Laboratory data

Q: What melting point has been measured for Al63Cu25Fe12 (icosahedral quasicrystal, dodecahedral polygrain of 30 um edge)?
A: 1169 K.

Task: give the experimental result for Fe3O4 (decomposes after melting).
Answer: melting point 1867 K

Task: give the experimental result for NbIr (CuAu type).
Answer: melting point 2200 K

Q: What melting point has been measured for N2H6SO4?
A: 527.15 K.

Q: What melting point has been measured for Al (99% pure)?
A: 922 K.

Q: What melting point has been measured for Mg (approximate)?
A: 924 K.

Q: What melting point has been measured for BaTiSi2O7?
A: 1520 K.

Task: give the experimental result for Sb2O3 (senarmontite transforms at 843 K before melting).
Answer: melting point 928 K

Task: give the experimental result for Mo (Im-3m, bcc).
Answer: melting point 2890 K

Task: give the experimental result for Tl2O3 (in flowing oxygen, sample partly evaporated).
Answer: melting point 1063 K

Q: What melting point has been measured for BeO (P63mc, wurtzite)?
A: 2800 K.

Task: give the experimental result for Ca3Si2O7.
Answer: melting point 1718 K

Q: What melting point has been measured for CsSCN?
A: 479 K.

Task: give the experimental result for HoCrO3 (Pnma, orthorhombic, approximate).
Answer: melting point 2595 K

Task: give the experimental result for TaBe12 (tetragonal, melting or decomposition, not distinguished).
Answer: melting point 2122 K

Task: give the experimental result for ThO2 (Fm-3m, fluorite).
Answer: melting point 3651 K